Values from experiment

compound & method & unit cell \\
\hline
CuNi0.5Mn1.5O4 (spinel) & experiment & a = 8.31 Å \\
InLaS3 (orthorhombic) & experiment & b = 21.27 Å \\
Sm2Fe17N3 (R-3m, rhombohedral, Th2Zn17 type) & experiment & a = 8.73 Å, c = 12.64 Å \\
Tl4Hg3Sb2As8S20 (vrbaite) & experiment & b = 23.235 Å, c = 11.223 Å \\
UAl3 (Pm-3m, L12) & experiment & a = 4.26 Å \\
Na2Mg3Al2Si8O22(OH)2 (glaucophane II) & experiment & b = 17.73 Å, c = 5.28 Å \\
ThIr3B2 (P6/mmm, CeCo3B2 type) & experiment & a = 5.449 Å, c = 3.23 Å \\
Cs2Pd3S4 (monoclinic) & experiment & a = 6.275 Å, b = 14.02 Å, c = 6.166 Å \\
Ca (Im-3m, bcc, 773 K) & experiment & a = 4.474 Å \\
Ce (Im-3m, δ, bcc, high-temperature phase, 730 C to melting point) & experiment & a = 4.12 Å \\
Ag2Se (β, orthorhombic) & experiment & a = 4.344 Å, b = 7.111 Å, c = 7.79 Å \\
Pb2Nd8Si6O26 (apatite) & experiment & a = 9.65 Å, c = 7.12 Å \\
CaRbP3O9 & experiment & a = 7.545 Å, b = 12.51 Å, c = 9.745 Å \\
PrB6 (Pm-3m, CaB6 type) & experiment & a = 4.129 Å \\
V3Ni2 (dodecagonal quasicrystal, period along the twelvefold axis) & experiment & c = 4.5 Å \\
Na3Ce(PO4)2 (vitusite, pseudo-cell, superlattice reflections ignored) & experiment & a = 14.091 Å, b = 5.357 Å, c = 18.74 Å \\
KZr2(PO4)3 (R-3c, kosnarite, approximate, rounded value, hexagonal setting) & experiment & a = 8.7 Å, c = 23.9 Å \\
Sr0.7Ca0.3CuO2 (P4/mmm, infinite layer) & experiment & a = 3.902 Å, c = 3.35 Å \\
Ba(Fe0.5Ta0.5)O3 (perovskite) & experiment & a = 4.056 Å \\
PbAl12O19 (P63/mmc, powder, magnetoplumbite) & experiment & a = 5.573 Å, c = 22.041 Å \\
TlGd3C (Pm-3m, cubic antiperovskite) & experiment & a = 4.945 Å \\
AlN (F-43m, zincblende) & experiment & a = 4.37 Å \\
Na2.76K0.11Mg0.21Ca3.78Al11.20Si84.91O192(H2O)60 (mutinaite (MFI)) & experiment & a = 20.201 Å, b = 19.991 Å, c = 13.469 Å \\
K2NpF6 (Fm-3m, α) & experiment & a = 5.905 Å \\
Ba3ZnTa2O9 (ceramic, hexagonal perovskite, 298 K) & experiment & a = 5.787 Å, c = 7.087 Å \\
PrRu2Zn20 (Fd-3m, CeCr2Al20 type, 298 K) & experiment & a = 14.336 Å \\
DyCrS3 (orthorhombic, Pcab setting) & experiment & a = 5.71 Å, b = 10.71 Å, c = 21.28 Å \\
Ho5B2C7 (tetragonal) & experiment & a = 7.981 Å, c = 12.145 Å \\
SrIr4Sb11Sn (Im-3, filled skutterudite) & experiment & a = 9.252 Å \\
Li21Si3N11 (tetragonal) & experiment & a = 9.47 Å, c = 9.53 Å \\
Mg6Fe2(OH)16CO3(H2O)4 & experiment & a = 6.21 Å, c = 15.6 Å \\
NaClO4 (H0_5 type (cubic), 618 K) & experiment & a = 7.17 Å \\